compound, source, density [g/cm³]
Ag2Cr2O7 (triclinic), measured, 4.77
"MgSO4(H2O) (C2/c, kieserite, specific gravity)", measured, 2.6
Al2Te3 (hexagonal), measured, 4.54
"Y6Si2.5S14 (hexagonal, X-ray density, 173 K)", measured, 3.749
Cr3C2 (theoretical (fully dense)), measured, 6.68
"Cu (commercial purity, grade T1)", measured, 8.92
NaAlSiO4 (carnegieite), measured, 2.51
Ru (hcp), measured, 12.37
"Pb3As4S9 (rathite, natural mineral, specific gravity)", measured, 5.32
"KAuO2 (Pmmm, powder)", measured, 7.06
Mo3Os (approximate), measured, 13.1
SbAs (allemontite), measured, 6.15
P4S3 (293 K), measured, 2
"MoS2 (P63/mmc, molybdenite)", measured, 4.92
"Mg3Al2Si3O12 (pyrope, garnet)", measured, 3.58
Te (silver-white), measured, 6.25
B (thermally formed fibers), measured, 2.3
Pu (isotope Pu-239), measured, 19.8
"LiAlSi2O6 (spodumene, specific gravity, natural gem crystals)", measured, 3.18
"CdLa2S4 (I-43d, Th3P4 type)", measured, 5.19
"Be3Al2Si6O18 (beryl, natural emerald)", measured, 2.71
EuSi2 (tetragonal), measured, 5.5
"C (amorphous, film, evaporated amorphous carbon, 0% sp3)", measured, 1.9
"Ba14AlSb11 (tetragonal, X-ray density, 130 K)", measured, 5.4
Ca2(IO3)2(CrO4) (dietzeite), measured, 3.69
"Yb0.35Co4Sb12 (skutterudite, theoretical (fully dense) value)", measured, 7.6
"MgCl2 (hexagonal, observed)", measured, 2.325
BaI2 (printed as specific gravity), measured, 5.15
Sn (given as specific gravity), measured, 7.31
"Al2O3 (amorphous, film, ALD film)", measured, 3.1
"K2O (cubic, 298 K)", measured, 2.32
Hg(CN)2, measured, 4